Values from experiment

InSb (300 K) | experimental | electron mobility 82000 cm²/(V s)
SrTiO3 (n-type, slightly oxygen-deficient, 298 K) | experimental | electron mobility 3 cm²/(V s)
Ga0.35In0.65Sb (polycrystal, 1.4e+18 carriers per cm³, 300 K) | experimental | electron mobility 12600 cm²/(V s)
KNbO3 (intrinsic band mobility, along a) | experimental | electron mobility 0.6 cm²/(V s)
InAs0.04Sb0.96 (film, 1e+15 carriers per cm³, melt-epitaxy epilayer, peak mobility, Hall, 200 K) | experimental | electron mobility 100000 cm²/(V s)
Bi2Te3 (film, 1.9e+19 carriers per cm³, n-type, MBE film, approximate value, 298 K) | experimental | electron mobility 85 cm²/(V s)
GaAs (modestly doped, drift, 300 K) | experimental | electron mobility 8000 cm²/(V s)
InP (film, 2e+15 carriers per cm³, n-type, MOVPE from phosphine, Hall, 300 K) | experimental | electron mobility 3700 cm²/(V s)
Si (Fd-3m, diamond, high purity, drift, 300 K) | experimental | electron mobility 1360 cm²/(V s)
InP (F-43m, 6e+15 carriers per cm³, zincblende, 77 K) | experimental | electron mobility 23400 cm²/(V s)
Ag2Te | experimental | electron mobility 4000 cm²/(V s)
Cd2SnO4 (film, approximate, spray-pyrolysed film annealed in vacuum at 300 C, Hall) | experimental | electron mobility 30 cm²/(V s)